Values from experiment

According to lab measurements, Co (film, hcp, 80 Å film between Ni80Fe20 and Mo) has a saturation moment per atom of 1.5 μB.

According to lab measurements, Fe (bcc, 4.2 K) has a saturation moment per atom of 2.2 μB.